Reported measurements

## CoS
Experimental results
unit cell: a = 3.38 Å, c = 5.16 Å

## Mg12Nd (β body-centred tetragonal, incoherent precipitates in Mg alloy)
Experimental results
unit cell: c = 5.93 Å

## Ca3SnMgGe3O12 (garnet)
Experimental results
unit cell: a = 12.44 Å

## Tl2(Ba0.8Sr0.2)2Ca2Cu3O10 (I4/mmm, powder, Tl-2223, nominal formula, refined Tl content 1.76, 298 K)
Experimental results
unit cell: a = 3.847 Å, c = 35.483 Å

## ErO0.85F1.3 (P4/nmm, tetragonal PbFCl type)
Experimental results
unit cell: a = 3.893 Å, c = 5.4 Å

## NaNbO3 (orthorhombic, 298 K)
Experimental results
unit cell: a = 5.512 Å, b = 5.577 Å

## Fe3O4 (magnetite)
Experimental results
unit cell: a = 8.39 Å

## PdPb (monoclinic)
Experimental results
unit cell: a = 7.08 Å, b = 8.43 Å, c = 5.56 Å